{"formula": "AgI (β)", "source": "lab-measured", "Frenkel pair formation energy [eV]": 0.7003}
{"formula": "UO2 (Fm-3m, fluorite, for O)", "source": "lab-measured", "Frenkel pair formation energy [eV]": 3}
{"formula": "AgBr (thick samples, for Ag)", "source": "lab-measured", "Frenkel pair formation energy [eV]": 1.06}
{"formula": "RbCl (undoped, from ionic conductivity analysis, for Rb)", "source": "lab-measured", "Frenkel pair formation energy [eV]": 3.5}